composition, source, refractive index
"Mg3Ca(CO3)4 (at 589 nm, huntite, single value for anisotropic crystal)", experimental, 1.615
"U6O17(H2O)10 (at 589 nm, ianthinite, greatest principal value)", experimental, 1.93
CdSe (wavelengths above 8 um), experimental, 2.42
"Na6Mg(SO4)4 (P21/c, at 589 nm, vanthoffite, middle principal value)", experimental, 1.488
GaAs (at the band-gap photon energy), experimental, 3.62
AgBr (mean value over 0.45-30 um), experimental, 2.2
"CaF2 (high-frequency electronic limit, n infinity)", experimental, 1.4278
"CaYAlO4 (Nd-doped, in the basal plane, 298 K)", experimental, 1.886
"Ca10(PO4)6(OH)2 (at 589 nm, hydroxyapatite, natural crystal, along c)", experimental, 1.6413
"CdS (at 630 nm, 6mm, along c)", experimental, 2.48
"Ag (at 600 nm, 300 K)", experimental, 0.05
"Be5Si2O7(OH)4 (at 589 nm, sphaerobertrandite, greatest principal value)", experimental, 1.61
"ZnO (at 589 nm, mean index, pigment)", experimental, 2.01
"Pb5(GeO4)(VO4)2 (at 630 nm, along z)", experimental, 2.275
CsBr, experimental, 1.662
"KAlSi3O8 (at 589 nm, orthoclase, single value listed for anisotropic crystal)", experimental, 1.52